Measured properties

- SiO2 (amorphous, fused silica, 10 MHz to 3000 MHz, 298 K): static permittivity (lab-measured) 3.78
- Ba4Sm9.33Ti18O54 (pseudo-tungsten-bronze, at microwave frequency): static permittivity (lab-measured) 80
- Sr2Nb2O7 (ceramic, at 1 kHz, sintered with 1 wt% ZnO, about 96% dense, 293 K): static permittivity (lab-measured) 57
- CdSe (in the basal plane): static permittivity (lab-measured) 9.53
- SiO (amorphous, film, evaporated, at 1-1000 kHz): static permittivity (lab-measured) 6
- CaLa4Ti5O17 (ceramic, at 6.6 GHz): static permittivity (lab-measured) 56.5
- Ba(Mg0.3333Ta0.5667W0.05Ti0.05)O3 (ceramic, microwave frequency): static permittivity (lab-measured) 20
- CdS (hexagonal, 6mm, clamped, in the basal plane): static permittivity (lab-measured) 8
- SiO2 (amorphous, film, plasma-deposited at 400 C, N2O to SiH4 ratio about 8:1): static permittivity (lab-measured) 3.8
- RbCl (Fm-3m, NaCl type): static permittivity (lab-measured) 5
- MgF2 (at radar frequencies): static permittivity (lab-measured) 5.5
- (CaTiO3)0.65(SmAlO3)0.35 (ceramic, perovskite, at microwave frequency): static permittivity (lab-measured) 41
- CaCO3 (calcite, static, in the basal plane): static permittivity (lab-measured) 8.49
- TiO2 (film, polycrystalline MOCVD film on S-treated InP, annealed 350 C, MOS capacitor at 1 MHz): static permittivity (lab-measured) 44
- KH2PO4 (KDP, unclamped, in the basal plane): static permittivity (lab-measured) 42
- CsF (Fm-3m, NaCl structure, 350 K): static permittivity (lab-measured) 8.22
- S (orthorhombic, at 400 MHz, along c): static permittivity (lab-measured) 4.66
- SiC (F-43m, 3C, at 100 kHz to 1 MHz, 298 K): static permittivity (lab-measured) 9.72
- BeO (at 1 MHz, typical value): static permittivity (lab-measured) 6.8
- LiZnAs (F-43m, zincblende): static permittivity (lab-measured) 10
- Bi2Ti4O11 (ceramic, microwave): static permittivity (lab-measured) 51
- LaAlO3 ((100) face, at 10 GHz): static permittivity (lab-measured) 24.1
- Y2O3 (ceramic, plasma-sprayed coating, at 10 kHz): static permittivity (lab-measured) 11.83
- Ba5TbTi3V7O30 (at 1 kHz, tan delta 0.133, 298 K): static permittivity (lab-measured) 671
- Bi2Zn0.6667Nb1.3333O7 (film, orthorhombic pyrochlore, approximate, sol-gel film fired at 750 C): static permittivity (lab-measured) 80
- BaTiO3: static permittivity (lab-measured) 1380
- InP (cubic, constant stress): static permittivity (lab-measured) 12.35
- PbTiO3 (ceramic, poled, along poling axis, constant strain (clamped)): static permittivity (lab-measured) 133
- Bi6Zn2Nb4O21 (film, orthorhombic, fired at 750 °C, at or below 1 MHz): static permittivity (lab-measured) 80
- Cd3As2 (along c, 4 K): static permittivity (lab-measured) 18.5
- SiC (low frequency; cubic and hexagonal gave similar results): static permittivity (lab-measured) 10.2
- NdAlO3: static permittivity (lab-measured) 22.5